Reported measurements

Si (at 1550 nm) | experimental | refractive index 3.45
Na2Fe5Si8O22(OH)2 (C2/m, at 589 nm, riebeckite, middle principal value) | experimental | refractive index 1.712
AgGaS2 (at 625 nm, along c, 293 K) | experimental | refractive index 2.5116
CaMgSiO4 (at 589 nm, monticellite, middle principal value) | experimental | refractive index 1.655
Al3(UO2)(PO4)3(OH)2(H2O)13 (P21/c, at 589 nm, moreauite, middle principal value) | experimental | refractive index 1.552
Na2Mg(SO4)2(H2O)4 (at 589 nm, astrakhanite, greatest principal value) | experimental | refractive index 1.487
LiNb0.03Ta0.97O3 (at 1060 nm, along c, 293 K) | experimental | refractive index 2.1413
CsI (at 540 nm, Tl-activated scintillator) | experimental | refractive index 1.8
KIO3 (at 500 nm, triclinic, least principal value) | experimental | refractive index 1.7
BaCl2 (at 589 nm) | experimental | refractive index 1.736
CaZn2(PO4)2(H2O)2 (at 589 nm, parascholzite) | experimental | refractive index 1.588
Na2CO3(H2O)10 (at 589 nm, natron, greatest principal value) | experimental | refractive index 1.44
MnSO4(H2O)5 (at 589 nm, jokokuite, biaxial crystal) | experimental | refractive index 1.51
KCl (at 436 nm, sylvite) | experimental | refractive index 1.5046
Ba2NaNb5O15 (at 1014 nm, middle principal value) | experimental | refractive index 2.261
CaSO4 (visible light, dry salt) | experimental | refractive index 1.57